TbMnO3 (orthorhombically distorted perovskite, approximate, spiral-spin-induced ferroelectricity at lock-in transition) | experimental | ferroelectric Curie temperature 27 K
Gd2(MoO4)3 (improper ferroelectric-ferroelastic) | experimental | ferroelectric Curie temperature 436 K
Ba0.1Sr0.9TiO3 (ceramic) | experimental | ferroelectric Curie temperature 65 K
PbTiO3 (first-order transition, cubic m3m to tetragonal 4mm, approximate) | experimental | ferroelectric Curie temperature 763 K
TbMnO3 (onset of cycloidal magnetic order, along c) | experimental | ferroelectric Curie temperature 27 K
SnTe (polycrystal, stoichiometric, 50.0 at.% Te) | experimental | ferroelectric Curie temperature 93 K
PbBi2Ta2O9 (bismuth layer structure) | experimental | ferroelectric Curie temperature 703 K
GaV4S8 (improper, at Jahn-Teller structural transition from cubic F-43m to rhombohedral R3m) | experimental | ferroelectric Curie temperature 44 K
Gd2(MoO4)3 | experimental | ferroelectric Curie temperature 433 K
LiNbO3 (R3c, congruent composition) | experimental | ferroelectric Curie temperature 1420 K
PbTiO3 (on cooling) | experimental | ferroelectric Curie temperature 783 K
Ba2.14Li0.71Nb4.25Ta0.75O15 (tungsten bronze) | experimental | ferroelectric Curie temperature 672 K
Pb3NiNb2O9 (perovskite) | experimental | ferroelectric Curie temperature 153 K
SnTe (1.5e+20 carriers per cm³, p-type, approximate) | experimental | ferroelectric Curie temperature 70 K
SrTiO3 (oxygen-18 isotope-substituted, SrTi(18O)3) | experimental | ferroelectric Curie temperature 25 K
PbTiO3 (P4mm, tetragonal perovskite, approximate; tetragonal to cubic paraelectric) | experimental | ferroelectric Curie temperature 770 K
Rb2ZnCl4 (incommensurate to commensurate ferroelectric phase) | experimental | ferroelectric Curie temperature 192 K
Pb(Sc0.5Ta0.5)O3 (spontaneous zero-field relaxor-to-ferroelectric transition, below permittivity maximum; depends on Pb-vacancy concentration) | experimental | ferroelectric Curie temperature 263 K
KH2PO4 (tetragonal paraelectric, approximate) | experimental | ferroelectric Curie temperature 122 K
PbTiO3 (perovskite, approximate, on cooling, cubic to tetragonal) | experimental | ferroelectric Curie temperature 765 K
CsH2AsO4 | experimental | ferroelectric Curie temperature 148 K
SrTiO3 (18O isotope-exchanged (about 92%), approximate) | experimental | ferroelectric Curie temperature 25 K
SbTaO4 (stibiotantalite) | experimental | ferroelectric Curie temperature 680 K
Ge0.3Sn0.7Te (cubic to rhombohedral on cooling) | experimental | ferroelectric Curie temperature 270 K